Mg (P63/mmc, polycrystal, hcp, for Mg, 741 to 824 K) | lab-measured | activation energy of diffusion 1.38 eV
InAs (for Te) | lab-measured | activation energy of diffusion 1.3 eV
Pb (self-diffusion, for Pb) | lab-measured | activation energy of diffusion 1.05 eV
TiSi2 (film, lattice diffusion, for As) | lab-measured | activation energy of diffusion 1.8 eV
Mo (bcc, mean of literature values, for N) | lab-measured | activation energy of diffusion 1.2 eV
Cd (P63/mmc, hcp, for Cd, in the basal plane, 383 to 588 K) | lab-measured | activation energy of diffusion 0.82 eV
V (α, for D, 203 to 403 K) | lab-measured | activation energy of diffusion 0.073 eV
NiFe2O4 (Fd-3m, spinel, 18O tracer, for O) | lab-measured | activation energy of diffusion 2.65 eV
MgO (Fm-3m, rocksalt, for Cr) | lab-measured | activation energy of diffusion 3.05 eV
GaAs (undoped semi-insulating, Ga2S3 + GaAs source, for S, 1023 to 1173 K) | lab-measured | activation energy of diffusion 3 eV
ZrC0.96 (for C, 1853 to 2273 K) | lab-measured | activation energy of diffusion 4.9 eV
KCl (for Cl, 803 to 1023 K) | lab-measured | activation energy of diffusion 2 eV